Laboratory data

Measurements on MnSe2 (recalculated from 630-760 K with estimated heat capacity, 298.15 K) yield a standard entropy of 140 J/(mol K).
Measurements on KIO3 (298 K) yield a standard entropy of 151 J/(mol K).
Measurements on K (bcc, 298 K) yield a standard entropy of 64 J/(mol K).
Measurements on NaOH (298 K) yield a standard entropy of 64 J/(mol K).
Measurements on Na4P2O7(H2O)10 (298.15 K) yield a standard entropy of 689 J/(mol K).
Measurements on BeI2 (298 K) yield a standard entropy of 120 J/(mol K).
By experiment, one obtains for Cd (P63/mmc, hcp, 298.15 K) a standard entropy of 52 J/(mol K).
By experiment, one obtains for GeO2 (tetragonal, 298 K) a standard entropy of 40 J/(mol K).
By experiment, one obtains for AgBiSe2 (298 K) a standard entropy of 205 J/(mol K).
Measurements on K2CrO4 (298 K) yield a standard entropy of 200 J/(mol K).
By experiment, one obtains for Sn (Fd-3m, α (gray tin), 298 K) a standard entropy of 44 J/(mol K).
By experiment, one obtains for Al2O3 (α-corundum, 298 K) a standard entropy of 51 J/(mol K).
Measurements on P4O10 (298 K) yield a standard entropy of 229 J/(mol K).
By experiment, one obtains for Al (298.15 K) a standard entropy of 28 J/(mol K).
Measurements on SiSe2 (298 K) yield a standard entropy of 94 J/(mol K).
By experiment, one obtains for HgSe (F-43m, α, zincblende, third-law value, 298.15 K) a standard entropy of 101 J/(mol K).
Measurements on CaMgSiO4 (monticellite, 298 K) yield a standard entropy of 110 J/(mol K).
By experiment, one obtains for FeCO3 (siderite, 298.15 K) a standard entropy of 95 J/(mol K).
By experiment, one obtains for BeO (hexagonal, 298 K) a standard entropy of 14 J/(mol K).
Measurements on ZrF4 (298 K) yield a standard entropy of 105 J/(mol K).
Measurements on PbSO4 (298 K) yield a standard entropy of 148 J/(mol K).
By experiment, one obtains for Hg2(N3)2 (298 K) a standard entropy of 205 J/(mol K).
Measurements on Fe (298.15 K) yield a standard entropy of 28 J/(mol K).
By experiment, one obtains for Ca3MgSi2O8 (merwinite, 298 K) a standard entropy of 253 J/(mol K).